Values from experiment

Experiment gives RuSr2GdCu2O8 (P4/mmm, polycrystal) a unit cell of a = 3.84 Å, c = 11.54 Å. Experiment gives Te (hexagonal, A8) a unit cell of a = 4.45 Å, c = 5.91 Å. Experiment gives Ni2In a unit cell of a = 4.19 Å, c = 5.12 Å. Experiments find that Cu2MnSiS4 (wurtz-stannite, 300 K) has a unit cell of a = 7.53 Å, b = 6.43 Å. Experiment gives TbCl3(H2O)6 (298 K) a unit cell of a = 9.63 Å. Experiments find that Nb5Si3 (β, T1 tetragonal) has a unit cell of a = 10.08 Å, c = 5.08 Å. Experiment gives CdP2 (P41212, tetragonal) a unit cell of a = 5.28 Å, c = 19.7 Å. Experiment gives TiCu2 (VAu2 type) a unit cell of b = 8 Å. Experiments find that YBa2Cu3O7 (orthorhombic, average of several investigators) has a unit cell of a = 3.83 Å, b = 3.88 Å, c = 11.68 Å. Experiments find that AgZn3 (P63/mmc, A3) has a unit cell of a = 2.81 Å, c = 4.42 Å. Experiment gives Pb9Sb22S42 (zinkenite) a unit cell of a = 44.11 Å. Experiment gives SiB4 (R-3m, boron-carbide type, 300 K) a unit cell of a = 6.35 Å, c = 12.69 Å. Experiment gives Ag3AsS3 (R3c, 298 K) a unit cell of a = 10.8 Å, c = 8.69 Å. Experiments find that K8Ga8Si38 (Pm-3n, powder, type I clathrate, 298 K) has a unit cell of a = 10.43 Å. Experiments find that BiVO4 (clinobisvanite (monoclinic scheelite type)) has a unit cell of a = 7.25 Å, b = 11.7 Å, c = 5.09 Å. Experiment gives Al2Si4O10(OH)2 (pyrophyllite) a unit cell of a = 5.16 Å, b = 8.96 Å, c = 9.35 Å. Experiments find that PrSrAlO4 (I4/mmm, K2NiF4 type) has a unit cell of a = 3.73 Å, c = 12.54 Å. Experiment gives Al6(PO4)4(OH)6(H2O)11 (kobokoboite, triclinic) a unit cell of a = 7.46 Å, c = 12.38 Å. Experiment gives Dy2(SO4)3(H2O)8 (monoclinic) a unit cell of a = 18.23 Å, b = 6.72 Å, c = 13.49 Å. Experiment gives Li5GeAs3 (cubic, disordered fluorite-related) a unit cell of a = 6.09 Å. Experiments find that Cu1.8S (face-centred cubic) has a unit cell of a = 5.56 Å. Experiment gives PbSr2CaCu2O7 (film, Pb-1212, epitaxial film on LaAlO3 or NdGaO3, oxygen content not determined) a unit cell of c = 12.03 Å. Experiments find that Cu2SnS3 (mohite) has a unit cell of a = 6.64 Å, b = 11.51 Å, c = 19.93 Å. Experiment gives Mg3B7O13Cl (boracite) a unit cell of a = 8.54 Å, b = 8.54 Å, c = 12.07 Å.